composition, source, formation enthalpy [kcal/mol]
Ca(NH2)2 (298 K), experimental, -91.6
"CaAl2Si2O8 (anorthite, 298 K)", experimental, -1009.3
"NiO (NaCl type, 298 K)", experimental, -57.5
InCl2 (298 K), experimental, -86.7
"TaSi2 (hexagonal, 298 K)", experimental, -28.5
CeS2 (298 K), experimental, -153.9
"Al2O3 (α, 298.16 K)", experimental, -400.4
PtS (298 K), experimental, -20.18
HgCl2 (298 K), experimental, -54.55
"Fe0.947O (wuestite, 298 K)", experimental, -63.6
"Be(OH)2 (alpha, 298 K)", experimental, -215.7
PbBr2 (298 K), experimental, -66.3
Cd(CN)2, experimental, 35.2
CdSO4(H2O)1 (298 K), experimental, -296.26
MnBr2 (298 K), experimental, -91
SeCl4 (298 K), experimental, -46.1
NaIO3(H2O)5 (298 K), experimental, -466.6
"FeCr2O4 (Fd-3m, spinel, 298 K)", experimental, -342
SiP, experimental, -15
Cu2O, experimental, -40.81
"CeS (Fm-3m, NaCl type, 298 K)", experimental, -109.1
Al2SiO5 (298 K), experimental, -619.5
Mn(N3)2, experimental, 92.3
CaS, experimental, -104.3